Reported measurements

| composition | magnetic anisotropy constant [MJ/m³], experimental |
|---|---|
| MgFe2O4 (spinel, 293 K) | -0.0039 |
| MnGeO3 (Pbca, orthopyroxene (enstatite type), K1 within the (100) plane, antiferromagnetic state) | 0.0043 |
| PdFe (P4/mmm, film, CuAu(I) type, net perpendicular Ku, epitaxial (001) film, annealed multilayer, along c) | 0.6 |
| MnFe2O4 (290 K) | -0.004 |
| Mn4N (film, uniaxial perpendicular Ku, film on SrTiO3(001), shape anisotropy corrected, 298 K) | 0.1 |
| CoFe2O4 (spinel, 298 K) | 0.2 |
| Fe2.82Ti0.18O4 (290 K) | -0.0192 |
| Y1.8Bi0.63Lu0.56Fe4.06Al0.83O12 (film, garnet, uniaxial perpendicular anisotropy Ku, epitaxial film on GGG) | 0.0018 |
| Mn0.98Fe1.86O4 (cubic, 298 K) | -0.0028 |
| Mn0.53Mg0.75Fe1.71O3.96 (88 K) | -0.0237 |
| Ni54Fe19Ga27 (10M, 14M martensite, magnitude only, 4.2 K) | 0.18 |
| Ni50.5Mn29.4Ga20.1 (7M martensite, uniaxial Ku) | 0.17 |
| Co0.036Mg0.75Mn0.53Fe1.71O3.996 (Fd-3m, spinel, K1, 293 K) | -0.002 |
| Tb (hexagonal, approximate magnitude of uniaxial constant; easy plane perpendicular to c, 77 K) | 60 |
| MgFe2O4 | -0.004 |
| Tb3Fe5O12 (80 K) | -0.076 |
| BaFe18O27 (83 K) | 0.35 |
| BaFe12O19 (P63/mmc, magnetoplumbite (M-type), K1, uniaxial, easy axis c, 293 K) | 0.33 |
| Ni (298 K) | -0.0048 |
| Fe3O4 (spinel, K1, 293 K) | -0.011 |
| Mn0.98Zn0.06Fe1.96O4 (90 K) | -0.0197 |
| Y3Fe5O12 (K1, doped with 1.0 wt% Ru and 0.48 wt% Zn, 295 K) | 0.0103 |
| Y3Fe5O12 (K1, doped with 0.23 wt% Ru and 0.14 wt% Zn, 77 K) | 0.038 |
| CoPt (P4/mmm, L10, approximate value) | 5 |
| BaFe12O19 (M-type hexaferrite, 298 K) | 0.33 |
| Mg0.75Fe2.25O4 (K1, 293 K) | -0.0048 |
| Ti0.051Fe2.913O4 (K1, 200 K) | -0.0081 |
| Fe0.20Ni0.80 (cubic, 298 K) | -0.002 |
| Fe0.903Si0.097 (K1; 5.1 wt% Si, 77 K) | 0.0355 |
| Co0.04Fe2.96O4 (Fd-3m, spinel, K1, 300 K) | 0.03 |
| Zn0.61Fe2.39O4 (K1, 290 K) | -0.0007 |
| CoPt (P4/mmm, L1_0, K1) | 4.9 |